Measured properties

MgB3O3(OH)5(H2O)5 (kurnakovite) | experimental | density 1.86 g/cm³
SiO2 (cristobalite, printed as specific gravity) | experimental | density 2.33 g/cm³
SiC (hexagonal moissanite) | experimental | density 3.22 g/cm³
MgNb14O35F2 (C2/m, directly measured density) | experimental | density 4.41 g/cm³
CaB6O9(OH)2(H2O)3 (P21/c, nobleite, measured specific gravity) | experimental | density 2.09 g/cm³
Ti (β, bcc, high-temperature phase) | experimental | density 4.35 g/cm³
FeAl2O4 (Fd-3m, spinel, calculated from cell) | experimental | density 4.26 g/cm³
Al5Sb3O14(OH)2 (C2/m, bahianite, X-ray density) | experimental | density 5.26 g/cm³
SiC (F-43m, polycrystal, beta, CVD, 298 K) | experimental | density 3.21 g/cm³
Ce2(SO4)3 (monoclinic or orthorhombic) | experimental | density 3.912 g/cm³
Ba2NaNb5O15 (tungsten bronze, orthorhombic) | experimental | density 5.4 g/cm³
SiC (ceramic, mixed 4H and 6H, sintered with 1.5 wt% C added, about 0.6 wt% O in powder) | experimental | density 3.21 g/cm³
Pu (monoclinic, 293 K) | experimental | density 19.74 g/cm³
Al (rolled, 273 K) | experimental | density 2.67 g/cm³
TaC (cubic, 298 K) | experimental | density 14.65 g/cm³
Au (298 K) | experimental | density 19 g/cm³
Zr (Im-3m, beta, A2, bcc, high-temperature phase, stable above 862 C) | experimental | density 6.39 g/cm³
AlBr3 (298 K) | experimental | density 3.21 g/cm³
SbCl3 (298 K) | experimental | density 3.1 g/cm³
Ti0.27V0.73 (Im-3m, β (bcc)) | experimental | density 5.64 g/cm³
(HfO2)0.9(Y2O3)0.1 (Fm-3m, fluorite, X-ray density, 298 K) | experimental | density 9.65 g/cm³
Cu3(CO3)2(OH)2 (azurite, listed as specific gravity) | experimental | density 3.8 g/cm³
Sn (initial density of shock samples) | experimental | density 7.28 g/cm³
Ca(UO2)6O4(OH)6(H2O)8 (Pna21, becquerelite, measured specific gravity) | experimental | density 5.2 g/cm³